Reported measurements

composition	Schottky barrier for electrons (experimental) [eV]
Ta2O5 (film, gas-anodized oxide, with Au, 298 K)	1.6